Experimental results

- Al0.996Cu0.004 (polycrystal, solid solution, quenched from 500 C solution treatment, 293 K): resistivity (experimental) 3 μΩ cm
- Cr (293 K): resistivity (experimental) 13 μΩ cm